Reported measurements

## NaI (Fm-3m, rock salt, 295 K)
Measured results
volume thermal expansion coefficient: 137.7 10⁻⁶/K

## C (Fd-3m, diamond, 301 to 378 K)
Measured results
volume thermal expansion coefficient: 4.36 10⁻⁶/K

## KCr(SO4)2(H2O)12 (second sample, 85 to 290 K)
Measured results
volume thermal expansion coefficient: 47.8 10⁻⁶/K

## Mg (hcp, solid near melting point)
Measured results
volume thermal expansion coefficient: 110 10⁻⁶/K

## C (Fd-3m, diamond, 1073 K)
Measured results
volume thermal expansion coefficient: 8.8 10⁻⁶/K

## Lu2W3O12 (orthorhombic, 473 to 1073 K)
Measured results
volume thermal expansion coefficient: -18.54 10⁻⁶/K

## SrZrO3 (orthorhombic perovskite, 1000 K)
Measured results
volume thermal expansion coefficient: 33 10⁻⁶/K

## Al2O3
Measured results
volume thermal expansion coefficient: 16.4 10⁻⁶/K

## Pb (Fm-3m, fcc, near room temperature)
Measured results
volume thermal expansion coefficient: 87.3 10⁻⁶/K

## ZrW2O8 (cubic alpha, 298 K)
Measured results
volume thermal expansion coefficient: -27 10⁻⁶/K

## Gd2Fe14B (paramagnetic, above Curie temperature)
Measured results
volume thermal expansion coefficient: 39.9 10⁻⁶/K

## RbI (194 to 273 K)
Measured results
volume thermal expansion coefficient: 119 10⁻⁶/K